Sn (white tin) was studied experimentally, and its superconducting temperature equals 3.72 K.
As measured, CePt3Si (resistive transition, bulk transition lower) is found to have a superconducting temperature of 0.7 K.
As measured, Pb2Sr2Eu0.5Ca0.5Cu3O8 (powder, onset of diamagnetism) is found to have a superconducting temperature of 69 K.
Ca3Co4Sn13 (Pr3Rh4Sn13 type, cP40) was studied experimentally, and its superconducting temperature equals 5.9 K.
As measured, KFe2As2 (I4/mmm, ThCr2Si2 type) is found to have a superconducting temperature of 3.7 K.
As measured, Bi (metastable intermediate phase formed from amorphous at 15 K) is found to have a superconducting temperature of 5.2 K.
VRu (CsCl type) was studied experimentally, and its superconducting temperature equals 5 K.
La1.808Sr0.192CuO4 (oxygen content 4-delta) was studied experimentally, and its superconducting temperature equals 38 K.
As measured, La1.8Ba0.2CuO4 (I4/mmm, K2NiF4 type) is found to have a superconducting temperature of 35 K.
Y0.9Pr0.1Ba2Cu3O7 (Pmmm, polycrystal, resistive onset, oxygen content 7-δ) was studied experimentally, and its superconducting temperature equals 80.84 K.
Al (Fm-3m, fcc) was studied experimentally, and its superconducting temperature equals 1.183 K.
As measured, Tl2Ba2CuO6 (maximum, oxygen content optimised by annealing) is found to have a superconducting temperature of 92 K.
Bi2Sr2CaCu2O8 (film, approximate, epitaxial) was studied experimentally, and its superconducting temperature equals 80 K.
As measured, Nb3Sn0.85Pb0.15 (Pm-3n, A15) is found to have a superconducting temperature of 18.25 K.
As measured, RuSr1.5Ca0.5PbCu2O8 (polycrystal, 1212 type, tetragonal, zero resistance, oxygen-deficient (8-delta), annealed at 850 C) is found to have a superconducting temperature of 10 K.
AsPd2 was studied experimentally, and its superconducting temperature equals 1.7 K.
TlSr2CaCu2O6.8 was studied experimentally, and its superconducting temperature equals 68 K.
As measured, Ta33.5Nb33.5Hf11Zr11Sc7.37Mo3.63 (Im-3m, bcc, arc-melted, nominal composition) is found to have a superconducting temperature of 7.5 K.
BaFe2(As0.72P0.28)2 (film, zero resistance, analysed composition, epitaxial on MgO) was studied experimentally, and its superconducting temperature equals 26.5 K.
As measured, Hf5Ta5W5Pt5Re80 (I-43m, α-Mn type) is found to have a superconducting temperature of 6.3 K.
NbRe (P42/mnm, CrFe type (tetragonal)) was studied experimentally, and its superconducting temperature equals 2 K.
As measured, ZrRh (52 at% Rh) is found to have a superconducting temperature of 2.4 K.
As measured, (TaNb)7(HfZrTi)2 (film, bcc, sputtered, 100 nm thick) is found to have a superconducting temperature of 2.69 K.
SmO0.85F0.15FeAs was studied experimentally, and its superconducting temperature equals 42 K.
DyNi2B2C (approximate) was studied experimentally, and its superconducting temperature equals 6.5 K.
HgBa2Ca5Cu6O14 (P4/mmm, Hg-1256, optimal oxygen content, excess oxygen delta omitted from formula) was studied experimentally, and its superconducting temperature equals 92 K.
As measured, DyBa2Cu3O7 (orthorhombic YBa2Cu3O7 type, zero resistance, oxygen content 7-y) is found to have a superconducting temperature of 91.2 K.
As measured, YBa2Cu3O6.41 (polycrystal, orthorhombic, transition midpoint) is found to have a superconducting temperature of 22 K.
As measured, Ce3PdIn11 is found to have a superconducting temperature of 0.42 K.
As measured, B4Ir4Tm (B4CeCo4 type) is found to have a superconducting temperature of 1.6 K.
Hg (solid, mean isotopic mass 199.7) was studied experimentally, and its superconducting temperature equals 4.161 K.
As measured, Nb3Sn (Pm-3n, A15, bronze-processed wire filaments, reacted 800 C/70 h) is found to have a superconducting temperature of 17.9 K.